Values from experiment

- Nd: transverse speed of sound (lab-measured) 1.6 km/s
- U (polycrystal, 293 K): transverse speed of sound (lab-measured) 2 km/s
- Ni (polarised along [1-10], along [110], 293 K): transverse speed of sound (lab-measured) 2.36 km/s
- CaTiO3 (perovskite, isotropic aggregate value): transverse speed of sound (lab-measured) 5.07 km/s
- Li0.5Fe2.5O4 (inverse spinel, 298 K): transverse speed of sound (lab-measured) 3.78 km/s
- Zn (hexagonal, along c, 293 K): transverse speed of sound (lab-measured) 2.31 km/s
- Mg1.8Fe0.2SiO4 (Pnma, olivine, 298 K): transverse speed of sound (lab-measured) 4.8 km/s
- Al (polycrystal, commercial-purity foil, above 99%): transverse speed of sound (lab-measured) 3.13 km/s
- SiC: transverse speed of sound (lab-measured) 7.27 km/s
- Na0.7WO3 (cubic, Hill average of single-crystal elastic constants, 436 K): transverse speed of sound (lab-measured) 3.895 km/s
- Pd (along [111], 298 K): transverse speed of sound (lab-measured) 1.86 km/s
- Cr (polycrystal, 293 K): transverse speed of sound (lab-measured) 4.03 km/s
- CaSO4 (anhydrite, average for zero-porosity isotropic aggregate): transverse speed of sound (lab-measured) 3.37 km/s
- MnF2 (polarised along [001], along [100], 4.2 K): transverse speed of sound (lab-measured) 2.84 km/s
- Ba2NaNb5O15 (polarised along c, along b): transverse speed of sound (lab-measured) 3.65 km/s
- NaClO3 (along [100], 293 K): transverse speed of sound (lab-measured) 2.17 km/s
- Pb (isotropic): transverse speed of sound (lab-measured) 0.7 km/s
- KCl (polarised along [1-10], along [110], 293 K): transverse speed of sound (lab-measured) 2.91 km/s
- NH4Br (solid, polarized along [1-10], along [110], 293 K): transverse speed of sound (lab-measured) 2.25 km/s
- Na2Al2Si3O10(H2O)2 (natrolite, displacement along [010], along [001]): transverse speed of sound (lab-measured) 2.96 km/s
- Au (polycrystal, 293 K): transverse speed of sound (lab-measured) 1.2 km/s
- LiF (along [100], 298 K): transverse speed of sound (lab-measured) 4.9 km/s
- KAl3Si3O10(OH)2 (muscovite, displacement along [100], along [010]): transverse speed of sound (lab-measured) 5.01 km/s
- SiO2 (quartz, BC-cut, propagation normal to the cut): transverse speed of sound (lab-measured) 5.06 km/s
- Y3Al5O12 (Ia-3d, garnet, polarised along [00-1], along [110]): transverse speed of sound (lab-measured) 5.0274 km/s
- Al2O3 (R-3c, polycrystal, α-corundum structure, bulk density 3.987 g/cm3): transverse speed of sound (lab-measured) 6.35 km/s
- TeO2 (along [110], 298 K): transverse speed of sound (lab-measured) 0.617 km/s
- LiTaO3: transverse speed of sound (lab-measured) 3.6 km/s
- Cd (isotropic solid, 293 K): transverse speed of sound (lab-measured) 1.5 km/s
- Fe (Im-3m, bcc, 298 K): transverse speed of sound (lab-measured) 3.1 km/s
- Yb: transverse speed of sound (lab-measured) 1.12 km/s
- Bi (isotropic solid, 293 K): transverse speed of sound (lab-measured) 1.1 km/s